Measured properties

In the laboratory, Zn3(PO4)2(H2O)4 (P-1, parahopeite, calculated from lattice constants) shows a density of 3.304 g/cm³. In the laboratory, Co2C (Pbcn) shows a density of 7.76 g/cm³. According to lab measurements, Mn2SiO4 (tephroite) has a density of 4.04 g/cm³. In the laboratory, CuAl2Pb(SO4)2(OH)6 (osarizawaite, calculated from X-ray cell) shows a density of 4.2 g/cm³. In the laboratory, KAlSiO4 (kaliophilite) shows a density of 2.61 g/cm³. According to lab measurements, LiBH4 has a density of 0.68 g/cm³. In the laboratory, Rb2Cu(SO4)2(H2O)6 (P21/c) shows a density of 2.57 g/cm³. According to lab measurements, Al2Si2O5(OH)4 (kaolinite) has a density of 2.59 g/cm³. In the laboratory, AsS (P21/c, realgar, from unit cell) shows a density of 3.554 g/cm³. According to lab measurements, UO2(OH)2 (α) has a density of 6.73 g/cm³. In the laboratory, Mg5Tl2 (Ibam, powder, Mg5Ga2 type) shows a density of 5.43 g/cm³. In the laboratory, BaAl2O4 shows a density of 3.99 g/cm³.